Experiment gives PbCu(SeO4)(OH)2 (franksousaite, monoclinic) a unit cell of a = 9.821 Å, b = 5.734 Å, c = 4.75 Å. Experiment gives FeZrF6 (ordered ReO3 type, cubic, 298 K) a unit cell of a = 8.086 Å. Experiments find that Sr1.273CoO3 (2H-BaNiO3-related modulated composite) has a unit cell of a = 9.508 Å. Experiment gives NaMnF3 (powder, distorted perovskite) a unit cell of c = 5.548 Å. Experiment gives ZnMo6S8 (Chevrel phase, rhombohedral, hexagonal axes) a unit cell of a = 9.524 Å, c = 10.294 Å. Experiment gives K4Ni(NO2)6 (J2_1 or related structure) a unit cell of a = 10.49 Å. Experiments find that CaSiO3 (wollastonite-7T) has a unit cell of a = 54.3 Å, b = 7.3 Å, c = 7.08 Å. Experiments find that Cr0.05Ni0.7Fe2.25O4 (Fd-3m, powder, spinel) has a unit cell of a = 8.349 Å.